Laboratory data

Experiment gives Fe (technical-purity iron) a saturation magnetisation of 2.15 T. Experiments find that BaCo0.75Zn0.75Fe16.5O27 (W-type, 293 K) has a saturation magnetisation of 0.452 T. Experiment gives Ba4Ni1.4Co0.6Fe36O60 (film, U-type hexaferrite, PLD film on (0001) sapphire) a saturation magnetisation of 0.36 T. Experiment gives CrI3 a saturation magnetisation of 0.269 T. Experiments find that Y3Fe4.6Al0.4O12 (polycrystal, garnet, 298 K) has a saturation magnetisation of 0.118 T. Experiment gives Y1.2Ca0.75Sm0.3Tm0.75Fe4.25Ge0.75O12 (Ia-3d, film, garnet, epitaxial film, 1.09 um thick) a saturation magnetisation of 0.0504 T. Experiments find that Fe78Si10B12 (amorphous) has a saturation magnetisation of 1.45 T. Experiment gives Fe3O4 (magnetite) a saturation magnetisation of 0.64 T. Experiment gives Fe0.532Ni0.468 (composition converted from wt% Ni) a saturation magnetisation of 1.55 T. Experiment gives Y3Fe3.8Ga1.2O12 (film, garnet, epitaxial film, CVD, 298 K) a saturation magnetisation of 0.0175 T. Experiments find that Ni0.776Fe0.224 (78.5Ni-21.5Fe by weight, rapidly cooled) has a saturation magnetisation of 1.08 T. Experiment gives Gd (0 K) a saturation magnetisation of 2.59 T.